Reported measurements

K2SO4 (273 K) was studied experimentally, and its heat capacity equals 128.3 J/(mol K).
Cr3C2 (298 K) was studied experimentally, and its heat capacity equals 94 J/(mol K).